Some typical values of the band gap are 2.6 eV for Tl3TaS4 and 3.2 eV for TlCl.